[experimental] Re (P63/mmc, hcp, 293 K): linear thermal expansion coefficient = 6.7 10⁻⁶/K